Measured properties

formula, source, Néel temperature [K]
"Fe2O3 (R-3c, α (haematite), weak ferromagnetism between 265 K and 950 K)", lab-measured, 950
"TlCo2Se2 (I4/mmm, ThCr2Si2 type)", lab-measured, 85
PbCrO3, lab-measured, 240
"Fe2O3 (R-3c, hematite (alpha), onset of weakly ferromagnetic (canted) order)", lab-measured, 956
"MnIn0.8Cr1.2S4 (Fd-3m, spinel)", lab-measured, 16
Ba(Fe0.6Al0.4)2O4, lab-measured, 455
"Cr2As (P4/nmm, Cu2Sb type)", lab-measured, 393
Y(Mn0.5Fe0.5)12 (I4/mmm), lab-measured, 250
Zn0.5Cd0.5Cr2Se4 (approximate), lab-measured, 12
"Mn6N5 (θ, defect rock salt type, tetragonally distorted below Néel temperature, approximate)", lab-measured, 670
Cr0.956Co0.044, lab-measured, 323
Ca2RuO4, lab-measured, 113
"UO2 (approximate, from susceptibility and specific heat maxima)", lab-measured, 30
"Eu (Im-3m, polycrystal, bcc)", lab-measured, 91
"Ca2RuO4 (Pbca, B-centered mode, minority in stoichiometric compound)", lab-measured, 150
TbAu2Si2, lab-measured, 14